Reported measurements

According to lab measurements, Al2O3 (ceramic, sintered) has a Young's modulus of 400 GPa.

In the laboratory, Bi0.5Sb1.5Te3 (zone melted, textured, along zone-melting direction) shows a Young's modulus of 59 GPa.

According to lab measurements, Ta has a Young's modulus of 188 GPa.

In the laboratory, HfC (ceramic) shows a Young's modulus of 410 GPa.